| compound | density [kg/m³], experimental |
|---|---|
| DyOOH (P21/m, monoclinic) | 7170 |
| Sn (alpha) | 5810 |
| CaSO4 (Dy-doped phosphor) | 2960 |
| TeO3 (amorphous) | 5075 |
| CaO (300 K) | 3350 |
| Pt (600 K) | 21270 |
| Th3N4 (hexagonal) | 10400 |
| TaN | 13800 |
| MgFe2O4 (Fd-3m, spinel) | 4520 |
| MnO (293 K) | 5440 |
| Zn(OH)2 (Imm2, β, 293 K) | 3354 |
| Pt0.798Ir0.202 (annealed, composition converted from wt%, 273.15 K) | 21610 |
| Si3N4 (ceramic, bearing ball material) | 3200 |
| Be (at STP) | 1850 |
| Pm (298 K) | 7220 |
| Zr0.85Y0.15O1.925 (from lattice constants, 298 K) | 5940 |
| As (R-3m, A7, alpha-arsenic type) | 5700 |
| Xe (fcc) | 3560 |
| Si (high purity, 298 K) | 2329 |
| KHSO4 | 2322 |
| GaBr3 (298 K) | 3690 |
| La0.7Sr0.3CrO3 (from lattice constants, 298 K) | 6334 |
| Fe2O3 (R-3c, hematite, 293 K) | 5200 |
| Pa (α-Pa, 298 K) | 15370 |